Measured properties

compound & method & unit cell \\
\hline
FeAl4(SiO4)2O2(OH)2 (staurolite) & experiment & a = 7.81 Å, b = 16.62 Å, c = 5.65 Å \\
BaFe12O19 (P63/mmc, M-type hexaferrite) & experiment & a = 5.88 Å, c = 23 Å \\
SN (film, β, epitaxial on KCl) & experiment & a = 4.15 Å \\
Mo6Ga31 & experiment & a = 9.517 Å, b = 16.067 Å, c = 16.995 Å \\
Zn(NH3)6I2 (Fm-3m, K2PtCl6 type (J1_1)) & experiment & a = 10.98 Å \\
FePO4 (powder, monoclinic P21/n) & experiment & a = 5.489 Å, b = 7.493 Å, c = 8.055 Å \\
Y2Mg3Zn3 (Fm-3m, MnCu2Al type, approximate composition) & experiment & a = 6.848 Å \\
Li0.12Na0.88Ta0.5Nb0.5O3 (ceramic, orthorhombic Pbnm, hyper-hardened (rapidly quenched)) & experiment & a = 5.466 Å, b = 5.527 Å, c = 7.757 Å \\